Experimental results

Fe (crystal-vapor) was studied experimentally, and its mean surface energy equals 1.9 J/m².
As measured, Fe (1723 K) is found to have a mean surface energy of 2.3 J/m².
Ag (solid-vapor interface) was studied experimentally, and its mean surface energy equals 1.1 J/m².
As measured, Cr is found to have a mean surface energy of 2.2 J/m².
MgO (powder, internal surface energy, not surface free energy, 298 K) was studied experimentally, and its mean surface energy equals 1 J/m².
As measured, Pb (fcc, value for 0 K, 0 K) is found to have a mean surface energy of 0.61 J/m².
Au (high temperature, near melting point) was studied experimentally, and its mean surface energy equals 1.4 J/m².
Al2O3 (1843 K) was studied experimentally, and its mean surface energy equals 1.1 J/m².
Pt (at high temperature) was studied experimentally, and its mean surface energy equals 2.1 J/m².
Ag (1223 K) was studied experimentally, and its mean surface energy equals 1.1 J/m².
Ta (at the melting point) was studied experimentally, and its mean surface energy equals 2.5 J/m².
Al2O3 (γ, defect spinel) was studied experimentally, and its mean surface energy equals 1.7 J/m².